Laboratory data

Pb(Mg0.3333Nb0.6667)0.7Ti0.3O3 ([001] poled, domain engineered) by measurement -> piezoelectric coefficient d31 -800 pC/N
Pb(Mg0.2167Nb0.4333Ti0.35)O3 (ceramic, perovskite, poled, 298 K) by measurement -> piezoelectric coefficient d31 -133 pC/N